{"formula": "NaAlGe3O8 (at 589 nm, least principal value)", "source": "experimental", "refractive index": 1.606}
{"formula": "BaB2O4 (at 1588 nm, in the basal plane)", "source": "experimental", "refractive index": 1.646}
{"formula": "Au (film, at 650 nm, evaporated mirror coating)", "source": "experimental", "refractive index": 0.142}
{"formula": "PbO2 (at 589 nm, plattnerite, in the basal plane)", "source": "experimental", "refractive index": 2.35}
{"formula": "Co(UO2)2(AsO4)2(H2O)8 (at 589 nm, metakirchheimerite, in the basal plane)", "source": "experimental", "refractive index": 1.644}
{"formula": "Ca2Zn(AsO4)2(H2O)2 (at 589 nm, middle principal value)", "source": "experimental", "refractive index": 1.71}
{"formula": "Na0.4Ca0.6Al1.6Si2.4O8 (at 589 nm, plagioclase (labradorite), middle principal value)", "source": "experimental", "refractive index": 1.564}
{"formula": "Ca0.21Fe1.77Mg0.99Mn0.03Al2Si3O12 (Ia-3d, at 589 nm, garnet, natural garnet, composition from end-member percentages)", "source": "experimental", "refractive index": 1.788}
{"formula": "InAs (film, at 3500 nm, evaporated film, substrate at 400 C)", "source": "experimental", "refractive index": 3}
{"formula": "LiNbO3 (at 530 nm, rounded value used in worked example, in the basal plane)", "source": "experimental", "refractive index": 2.3}
{"formula": "MgSO3(H2O)6 (at 589 nm, hexagonal, least principal value)", "source": "experimental", "refractive index": 1.464}
{"formula": "ZnSe (at 10600 nm, cubic, point group -43m)", "source": "experimental", "refractive index": 2.39}
{"formula": "Al7(BO3)(SiO4)3O3 (at 589 nm, dumortierite, natural massive gem material, least principal value)", "source": "experimental", "refractive index": 1.678}
{"formula": "Zn4(PO4)2(OH)2(H2O)3 (P21/c, at 589 nm, spencerite, middle principal value)", "source": "experimental", "refractive index": 1.602}
{"formula": "Na2SiO3(H2O)9 (at 589 nm, middle principal value)", "source": "experimental", "refractive index": 1.455}
{"formula": "Na2AlSi3O8(OH) (at 589 nm, ussingite, single tabulated index)", "source": "experimental", "refractive index": 1.508}
{"formula": "SiO2 (amorphous, optical fibre cladding)", "source": "experimental", "refractive index": 1.46}
{"formula": "CdS (at 589 nm, greenockite)", "source": "experimental", "refractive index": 2.506}
{"formula": "LiNbO3 (at 780 nm, congruent, as-grown, in the basal plane, 298 K)", "source": "experimental", "refractive index": 2.25}
{"formula": "Rb2Mg(SO4)2(H2O)6 (at 656.3 nm, monoclinic Tutton's salt, greatest principal value)", "source": "experimental", "refractive index": 1.4759}
{"formula": "Nd(BrO3)3(H2O)9 (at 589 nm, least principal value)", "source": "experimental", "refractive index": 1.547}
{"formula": "TlSi2AlO6 (at 589 nm)", "source": "experimental", "refractive index": 1.637}
{"formula": "Na0.44Ca0.56Al1.56Si2.44O8 (at 589 nm, labradorite, least principal value)", "source": "experimental", "refractive index": 1.556}
{"formula": "PbS2O6(H2O)4 (at 486 nm, along c)", "source": "experimental", "refractive index": 1.6666}
{"formula": "CdGeP2 (I-42d, at 1000 nm, chalcopyrite, along c)", "source": "experimental", "refractive index": 3.3902}
{"formula": "S (at 589 nm, native sulfur (biaxial), greatest principal value)", "source": "experimental", "refractive index": 2.24}
{"formula": "LiNbO3 (at 1440 nm, in the basal plane)", "source": "experimental", "refractive index": 2.2151}
{"formula": "Pb2UO2SiO4(H2O) (at 589 nm, kasolite, middle principal value)", "source": "experimental", "refractive index": 1.9}
{"formula": "VO2 (film, at 1000 nm, semiconducting state, 298 K)", "source": "experimental", "refractive index": 2.56}
{"formula": "NH4Dy(SO4)2(H2O)4 (n_y of biaxial crystal)", "source": "experimental", "refractive index": 1.55}
{"formula": "Ag (at 10600 nm, 298 K)", "source": "experimental", "refractive index": 5.88}
{"formula": "CaP2O6 (at 589 nm, biaxial form, middle principal value)", "source": "experimental", "refractive index": 1.591}